Reported measurements

| compound | saturation magnetisation [T], measured |
|---|---|
| Y3Fe5O12 (garnet, approximate, 298 K) | 0.17 |
| Fe3O4 (powder, approximate) | 0.565 |
| Fe4N (film, γ', 170 nm epitaxial film on LaAlO3) | 1.7571 |
| Fe (pure, saturation flux density, 298 K) | 2.16 |